Experimental results

Q: What density has been measured for B3Si (specific gravity, crystals described as rhombic)?
A: 2.5 g/cm³.

Task: give the experimental result for AlPO4(H2O)2 (P21/c, metavariscite).
Answer: density 2.5 g/cm³